composition, source, magnetic order
Nd2PtSi3 (AlB2-derived hexagonal), measured, ferromagnetic
"MnAu (ordered bcc, tetragonally distorted below the Néel temperature)", measured, antiferromagnetic
"MnPS3 (C2/m, honeycomb-type spin arrangement)", measured, antiferromagnetic
FeF3, measured, antiferromagnetic
"Mn4N (powder, noncollinear triangular Gamma4g structure)", measured, ferrimagnetic
FeBO3 (easy-plane), measured, antiferromagnetic
"Fe6(OH)12CO3(H2O)3 (green rust, x = 1/3)", measured, ferrimagnetic
TbAu2In, measured, antiferromagnetic
"Mn0.725Cu0.275 (γ (tetragonal, fct))", measured, antiferromagnetic
CeOs4Sb12 (zero magnetic field), measured, antiferromagnetic
BiFeO3 (G-type with superimposed incommensurate cycloidal spiral), measured, antiferromagnetic
"FeTe (T (tetragonal), 2D thin layers)", measured, antiferromagnetic